In the laboratory, SnO2 (film, 3.5e+20 carriers per cm³, F-doped, sprayed on Pyrex at 600 C) shows an electron mobility of 45 cm²/(V s).
In the laboratory, ZnO (film, 4.6e+19 carriers per cm³, undoped, PLD at 20 Pa O2, annealed at 300 C) shows an electron mobility of 30.67 cm²/(V s).
According to lab measurements, GaAs (semi-insulating, undoped, Hall, 296 K) has an electron mobility of 5100 cm²/(V s).
According to lab measurements, GaN (P63mc, wurtzite) has an electron mobility of 990 cm²/(V s).
According to lab measurements, SnO2 (film, 2.8e+20 carriers per cm³, Sb-doped, 500 nm film on Pyrex glass, Hall) has an electron mobility of 5.5 cm²/(V s).
In the laboratory, Sb2Se3 (lightly doped, 300 K) shows an electron mobility of 15 cm²/(V s).
According to lab measurements, GaP (7e+16 carriers per cm³, undoped, solution-grown, usually compensated, 300 K) has an electron mobility of 83 cm²/(V s).
According to lab measurements, SnO2 (P42/mnm, 77 K) has an electron mobility of 8800 cm²/(V s).
According to lab measurements, SiC (R3m, 15R, n-type, carrier density below 1e17 cm-3, 298 K) has an electron mobility of 382 cm²/(V s).
According to lab measurements, Bi12TiO20 (trap-limited, photoexcited, dc field 12 kV/cm, drift, 293 K) has an electron mobility of 0.0031 cm²/(V s).
In the laboratory, InP (film, 3e+13 carriers per cm³, undoped MOVPE epilayer, 77 K) shows an electron mobility of 305000 cm²/(V s).
In the laboratory, SiC (R3m, 15R, n-type, N-doped, annealed at 2300 C, 100 K) shows an electron mobility of 2400 cm²/(V s).
In the laboratory, Nb2O5 (nonstoichiometric Nb2O5-x, drift, 1273 K) shows an electron mobility of 0.2 cm²/(V s).
In the laboratory, SnO2 (film, 6e+19 carriers per cm³, sputtered at 100 C substrate, Hall, 298 K) shows an electron mobility of 10 cm²/(V s).
In the laboratory, C (monolayer, graphene, epitaxial on V-doped 4H-SiC(0001), sheet density 2e12 cm-2, approximate, Hall, 20 K) shows an electron mobility of 3600 cm²/(V s).
According to lab measurements, InAs (film, 8e+16 carriers per cm³, Si-doped n-type, 0.5 um MBE film on mismatched GaAs(100), Hall, 298 K) has an electron mobility of 11000 cm²/(V s).